| formula | density [g/cm³], measured |
|---|---|
| Ba3ZnTa2O9 (ceramic, hexagonal perovskite) | 7.944 |
| CaMgSi2O6 (diopside, 298 K) | 3.31 |
| CaFe3O(Si2O7)(OH) (P21/c, ilvaite, monoclinic, calculated from X-ray cell) | 4.05 |
| CoSi2 | 4.95 |
| MnSn(OH)6 (Pn-3) | 3.74 |
| CsGaGeS4 (triclinic, calculated from X-ray cell) | 3.52 |
| (NH4)3H(SO4)2 (letovicite, synthetic) | 1.83 |
| La (Im-3m, bcc, high-temperature phase) | 5.98 |